Experimental results

Measurements on UAl4 (body-centered orthorhombic, from solid state reaction) yield a unit cell of a = 4.39 Å, b = 6.25 Å, c = 13.72 Å.
Measurements on Pd3(PS4)2 (P-3m1, trigonal) yield a unit cell of a = 6.836 Å, c = 7.239 Å.
Measurements on Mg5Gd (Fm-3m, β fcc, precipitate in Mg alloy) yield a unit cell of a = 22.3 Å.
Measurements on Sr2Nd3F(SiO4)3 (P63/m, apatite) yield a unit cell of a = 9.609 Å, c = 7.116 Å.
By experiment, one obtains for (NH4)2Fe(SO4)2(H2O)6 (Tutton salt) a unit cell of a = 9.32 Å, b = 12.65 Å, c = 6.24 Å.
By experiment, one obtains for LaNi4.7Al0.3 a unit cell of a = 5.019 Å, c = 4.008 Å.
By experiment, one obtains for Ca12Al14O33 (α (mayenite), cubic) a unit cell of a = 11.982 Å.
Measurements on CaAl4Si2O11 (P63/mmc, CAS phase, hexagonal Ba-ferrite type) yield a unit cell of a = 5.4 Å, c = 12.7 Å.